formula & method & activation energy of diffusion [eV] \\
\hline
Nb (impurity diffusion, for C) & experiment & 1.4 \\
Ti0.907Cr0.093 (for Cr, 1199 to 1450 K) & experiment & 1.74 \\